By experiment, one obtains for LiNbO3 (corundum, 298 K) a piezoelectric coefficient d15 of 68 pC/N.
By experiment, one obtains for BaTiO3 (ceramic, perovskite, poled ceramic) a piezoelectric coefficient d15 of 260 pC/N.
By experiment, one obtains for ZnO (303 K) a piezoelectric coefficient d15 of -8 pC/N.
By experiment, one obtains for BaTiO3 (ceramic, poled, derived from measured e and cE) a piezoelectric coefficient d15 of 270.4 pC/N.
By experiment, one obtains for BaTiO3 a piezoelectric coefficient d15 of 400 pC/N.
By experiment, one obtains for Pb(Zn0.3183Nb0.6367)Ti0.045O3 a piezoelectric coefficient d15 of 130 pC/N.
Measurements on PbMg0.1933Nb0.3867Ti0.42O3 (tetragonal perovskite, single-domain, 298 K) yield a piezoelectric coefficient d15 of 131 pC/N.
By experiment, one obtains for Pb0.988(Ti0.48Zr0.52)0.976Nb0.024O3 (ceramic, perovskite, tetragonal, poled) a piezoelectric coefficient d15 of 584 pC/N.
Measurements on Pb0.988(Ti0.48Zr0.52)0.976Nb0.024O3 (ceramic, poled ceramic) yield a piezoelectric coefficient d15 of 584 pC/N.
Measurements on BaTiO3 (ceramic, poled) yield a piezoelectric coefficient d15 of 245 pC/N.
By experiment, one obtains for BaTiO3 (tetragonal 4mm) a piezoelectric coefficient d15 of 392 pC/N.
Measurements on (PbMg0.3333Nb0.6667O3)0.67(PbTiO3)0.33 (poled, small signal) yield a piezoelectric coefficient d15 of 146.1 pC/N.
Measurements on CdSe (P63mc, wurtzite) yield a piezoelectric coefficient d15 of -10.5 pC/N.
By experiment, one obtains for CdSe (hexagonal, class 6mm) a piezoelectric coefficient d15 of -10.5 pC/N.
By experiment, one obtains for LiTaO3 (corundum, 298 K) a piezoelectric coefficient d15 of 26 pC/N.
By experiment, one obtains for LiTaO3 a piezoelectric coefficient d15 of 26 pC/N.
By experiment, one obtains for Pb(Mg0.2167Nb0.4333Ti0.35)O3 (ceramic, perovskite, poled, 298 K) a piezoelectric coefficient d15 of 936 pC/N.
By experiment, one obtains for K0.47Na0.53NbO3 (poled along pseudocubic [001]) a piezoelectric coefficient d15 of 60 pC/N.
By experiment, one obtains for KNbO3 (orthorhombic) a piezoelectric coefficient d15 of 215 pC/N.
By experiment, one obtains for ZnO (P63mc, wurtzite, bulk) a piezoelectric coefficient d15 of -9.9 pC/N.
By experiment, one obtains for CdS (greenockite) a piezoelectric coefficient d15 of -11.91 pC/N.
By experiment, one obtains for Pb0.965La0.025Ti0.965Mn0.01O2.9525 (ceramic, tetragonal perovskite, poled ceramic, 298 K) a piezoelectric coefficient d15 of 53 pC/N.
Measurements on Pb0.988(Ti0.48Zr0.52)0.976Nb0.024O3 (ceramic, poled) yield a piezoelectric coefficient d15 of 584 pC/N.
By experiment, one obtains for PbMg0.2233Nb0.4467Ti0.33O3 (rhombohedral, single domain state) a piezoelectric coefficient d15 of 4100 pC/N.
Measurements on K0.45Na0.55NbO3 (ceramic, poled ceramic, 298 K) yield a piezoelectric coefficient d15 of 168 pC/N.
By experiment, one obtains for (Pb0.85Nd0.10)(Ti0.99Mn0.01)O3 (ceramic, perovskite, poled ceramic, 298 K) a piezoelectric coefficient d15 of 79.5 pC/N.
By experiment, one obtains for K0.8Na0.2NbO3 (orthorhombic, poled along [001]C, multidomain, 298 K) a piezoelectric coefficient d15 of 93.7 pC/N.
By experiment, one obtains for PbTiO3 (tetragonal) a piezoelectric coefficient d15 of 61 pC/N.
By experiment, one obtains for (Pb0.855Nd0.11)(Ti0.94Mn0.02In0.04)O3 (ceramic, perovskite, poled ceramic, 298 K) a piezoelectric coefficient d15 of 86.4 pC/N.
By experiment, one obtains for PbTiO3 (P4mm, tetragonal perovskite) a piezoelectric coefficient d15 of 65 pC/N.
By experiment, one obtains for CdSe (hexagonal, 298 K) a piezoelectric coefficient d15 of -10.51 pC/N.
Measurements on ZnO (P63mc, wurtzite) yield a piezoelectric coefficient d15 of -11.34 pC/N.